Some typical values of the bandgap are 3.1 eV for RbMoO3(IO3), 0 eV for Ta2Re3, 1.7 eV for Re6S8Br2, 0 eV for W3Re, 1.58 eV for Re6Se8Cl2 and 0 eV for Zr5Re24.